| Crystal | Eg (eV) |
|---|---|
| AlSb | 1.6 |
| CaGdAlO4 | 4.5 |